compound, source, extinction coefficient
"VO2 (P42/mnm, film, at 1500 nm, rutile, metallic phase, CVD at 525 °C, 0.6 L/min O2, 338 K)", measured, 2.017
Ag (at 4762 nm), measured, 33.7